Laboratory data

KCl | measured | Schottky defect formation energy 2.4 eV
LiF (Fm-3m, NaCl type) | measured | Schottky defect formation energy 2.7 eV